Values from experiment

Ce(NO3)3(H2O)6 (at 589 nm, least principal value) was studied experimentally, and its refractive index equals 1.5.
Ca2FeSi2O7 (P-421m, at 589 nm, iron åkermanite, in the basal plane) was studied experimentally, and its refractive index equals 1.7.
Na4Fe(CN)6(H2O)10 (P21/c, at 589 nm, middle principal value) was studied experimentally, and its refractive index equals 1.5.
As measured, NaNdSiO4 (at 589 nm, middle principal value) is found to have a refractive index of 1.9.
Al (at 1000 nm) was studied experimentally, and its refractive index equals 1.2.
CaTiSiO5 (at 589 nm, titanite, natural gem, Sri Lanka, greatest principal value) was studied experimentally, and its refractive index equals 2.1.
KClO4 (at 589 nm, orthorhombic, least principal value, 298 K) was studied experimentally, and its refractive index equals 1.5.
PbFe6(SO4)4(OH)12 (at 589 nm, plumbojarosite, in the basal plane) was studied experimentally, and its refractive index equals 1.9.
As measured, In4Cl7 (greatest principal value) is found to have a refractive index of 1.7.
As measured, Lu2O3 (at 589 nm, C-type) is found to have a refractive index of 1.9.
KAl2(AlSi3O10)(OH)2 (at 589 nm, muscovite, greatest principal value) was studied experimentally, and its refractive index equals 1.6.
As measured, AgCl (infrared, typical value in transparent range) is found to have a refractive index of 2.
As measured, CeO2 (film, at 400 nm, depends on deposition conditions) is found to have a refractive index of 2.3.
Fe(SO4)Cl(H2O)6 (P21/c, at 589 nm, xitieshanite, middle principal value) was studied experimentally, and its refractive index equals 1.6.
As measured, TeO2 (at 632.8 nm, paratellurite, along c) is found to have a refractive index of 2.4.
Bi (native bismuth, white light) was studied experimentally, and its refractive index equals 2.3.